Values from experiment

According to lab measurements, Bi4Ti2.96W0.02Cr0.02O12 (ceramic) has a ferroelectric Curie temperature of 651 °C. According to lab measurements, BaTiO3 (grown by top-seeded solution growth) has a ferroelectric Curie temperature of 130 °C. In the laboratory, BaTiO3 (film, 280 nm thick, (100)-oriented on LaNiO3-buffered Si, broad peak) shows a ferroelectric Curie temperature of 100 °C. According to lab measurements, SbSI (SbSI type) has a ferroelectric Curie temperature of 22 °C.